Researchers measured CuBr (300 K) and found that its linear thermal expansion coefficient is 15.4 10⁻⁶/K. When Sn (I41/amd, β, along a) is measured, the linear thermal expansion coefficient is 15.45 10⁻⁶/K. When WO2 (293 K) is measured, the linear thermal expansion coefficient is 2.6 10⁻⁶/K. When ZnO (P63mc, wurtzite, in the basal plane, 300 K) is measured, the linear thermal expansion coefficient is 4.75 10⁻⁶/K. Researchers measured ThC (Fm-3m, rock-salt) and found that its linear thermal expansion coefficient is 7.8 10⁻⁶/K. When Al (commercial purity, 99.50% Al) is measured, the linear thermal expansion coefficient is 23.8 10⁻⁶/K. Researchers measured MgCO3 (R-3c, magnesite, along c, 298 K) and found that its linear thermal expansion coefficient is 20.62 10⁻⁶/K. Researchers measured ZrC (298 K) and found that its linear thermal expansion coefficient is 7.3 10⁻⁶/K. Researchers measured La0.7Sr0.3CoO3 (ceramic) and found that its linear thermal expansion coefficient is 17.7 10⁻⁶/K. Researchers measured Ba0.7Sr0.3TiO3 (film, tetragonal paraelectric, effective value, epitaxial film clamped on (100) MgO, above 80 C, along a) and found that its linear thermal expansion coefficient is 9.7 10⁻⁶/K. Researchers measured In2O3 (cubic, along a, 298 to 1273 K) and found that its linear thermal expansion coefficient is 8.66 10⁻⁶/K. Researchers measured Ni (573 K) and found that its linear thermal expansion coefficient is 16.6 10⁻⁶/K. When FeO is measured, the linear thermal expansion coefficient is 12 10⁻⁶/K. When ZrSiO4 (I41/amd, zircon, 298 to 1673 K) is measured, the linear thermal expansion coefficient is 4.99 10⁻⁶/K. Researchers measured Pr (800 K) and found that its linear thermal expansion coefficient is 7.4 10⁻⁶/K. When Cu (293 to 1273 K) is measured, the linear thermal expansion coefficient is 21.2 10⁻⁶/K. Researchers measured CsBr (Pm-3m, CsCl structure, 300 K) and found that its linear thermal expansion coefficient is 46.1 10⁻⁶/K. Researchers measured YAlO3 (along b, 300 K) and found that its linear thermal expansion coefficient is 8.08 10⁻⁶/K. Researchers measured Si3N4 (amorphous) and found that its linear thermal expansion coefficient is 4.5 10⁻⁶/K. Researchers measured KCl (100 K) and found that its linear thermal expansion coefficient is 25.4 10⁻⁶/K. Researchers measured Mg (hexagonal) and found that its linear thermal expansion coefficient is 26 10⁻⁶/K. Researchers measured Mn (α, 298 to 1000 K) and found that its linear thermal expansion coefficient is 36 10⁻⁶/K. Researchers measured ZrScMo2VO12 (Pbcn, orthorhombic, axial average, one third of volume expansion, 298 to 773 K) and found that its linear thermal expansion coefficient is -2.19 10⁻⁶/K. When Li2SO4(H2O) (along b) is measured, the linear thermal expansion coefficient is 28 10⁻⁶/K.